{"formula": "C (graphite, within the layer, for C-C)", "source": "measured", "bond length [Å]": 1.4}
{"formula": "NaAlSi2O6 (C2/c, jadeite, mean distance, eight-coordinated Na, for Na-O, 300 K)", "source": "measured", "bond length [Å]": 2.5}
{"formula": "CeOF (fluorite, metal-anion distance, O and F not distinguished, for Ce-(O,F))", "source": "measured", "bond length [Å]": 2.5}
{"formula": "K3Cr(CN)6 (P-1, triclinic, for Cr-C, 4.2 K)", "source": "measured", "bond length [Å]": 2.1}